compound & method & defect level below the conduction band [meV] \\
\hline
Al0.85Ga0.15As (shallow donor, indirect-gap alloy, for Sn) & experiment & 59 \\
SnO2 (donor, Sb on Sn site, approximate, for Sb) & experiment & 30 \\
Ge (donor ionization energy, for Sb) & experiment & 9.7 \\
Si (double donor, +/2+, for thermal donor F) & experiment & 128.5 \\
C (diamond, donor, from line groups near 4.8 or 4.9 eV, B acceptor taken as 370 meV, for P) & experiment & 600 \\
SiC (F-43m, 3C, donor, C site, from donor-acceptor pair spectra, for N) & experiment & 53 \\
CdTe (donor, for Cl) & experiment & 14.1 \\
In0.53Ga0.47As (shallow donor, group III site, approximate, for Si) & experiment & 5 \\
GaAs (donor, approximate, for S) & experiment & 6 \\
GaN (film, donor, for O) & experiment & 32.6 \\
Ge (donor, valley-orbit split excited 1s(T2) state, for P) & experiment & 9.9 \\
GaP (for Si) & experiment & 83 \\
ZnO (shallow donor, bond-centred hydrogen, for H) & experiment & 53 \\
ZnO (donor, approximate, for H) & experiment & 30 \\
SiC (6H, donor, quasicubic (k1, k2) sites unresolved, P-implanted and annealed layer, for P) & experiment & 110 \\
GaN (donor, Ga site, for Ge) & experiment & 30 \\
SiC (P63mc, 4H, donor, cubic site, for P) & experiment & 120 \\
Si (donor, excited state 2p0, for As) & experiment & 11.5 \\
GaP (film, donor on P site, two-electron centre, both ionization energies taken equal, for O) & experiment & 840 \\
GaN (shallow donor, N site, approximate, for O) & experiment & 30 \\
GaP (donor, Ga site, for Ge) & experiment & 201.5 \\
GaAs (donor, on Ga site, for C) & experiment & 6 \\
SiC (P63mc, 6H, donor, shallower level (ED1), for N) & experiment & 85 \\
Si (--/- transition, for divacancy) & experiment & 246 \\